Q: What melting point has been measured for TiN (approximate)?
A: 2880 °C.